Values from experiment

Researchers measured SnS (film, direct transition, approximate, p-type) and found that its optical gap is 1.5 eV.
When ZrO2 (film, approximate, yttria-stabilised, ultraviolet absorption) is measured, the optical gap is 5.82 eV.
When EuTe (Fm-3m, 4f-5d edge, optical spectroscopy) is measured, the optical gap is 2.0 eV.
Researchers measured Pb0.97Cd0.03Se (n-type, 1% Sb doped, FTIR absorption, 300 K) and found that its optical gap is 0.32 eV.
When CuSbSe2 (film) is measured, the optical gap is 1.2 eV.
Researchers measured ZnO (film, polycrystalline sputtered film, c-axis oriented, optical absorption edge) and found that its optical gap is 3.2 eV.
When Zn0.78Co0.22O (P63mc, film, wurtzite, direct, film on glass, transmittance spectrum fit, 298 K) is measured, the optical gap is 3.0 eV.
Researchers measured CuGaS1.5Se0.5 (absorption) and found that its optical gap is 2.14 eV.
Researchers measured Cu3N (Pm-3m, anti-ReO3, UV-vis absorption) and found that its optical gap is 1.92 eV.
Researchers measured CdS (film, cubic, direct, electrodeposited polycrystalline film, optical transmission) and found that its optical gap is 2.41 eV.
Researchers measured Cu2O (film, direct, electrodeposited, reflectance and transmittance) and found that its optical gap is 2.1 eV.
Researchers measured CuGaSe2 (I-42d, film, chalcopyrite, direct, electrodeposited, annealed at 520 C, optical absorption Tauc plot) and found that its optical gap is 1.65 eV.
When Si0.911H0.089 (film, E04 (energy where absorption is 10^4 cm-1), hydrogenated microcrystalline film, grains about 6 nm, optical transmission, 298 K) is measured, the optical gap is 1.98 eV.
When MnTe (hexagonal, optical absorption, 80 K) is measured, the optical gap is 1.35 eV.
Researchers measured TiO2 (powder, unmodified titania, indirect-gap extrapolation, diffuse reflectance) and found that its optical gap is 3.29 eV.
Researchers measured TiO2 (e-ray, along c) and found that its optical gap is 3.04 eV.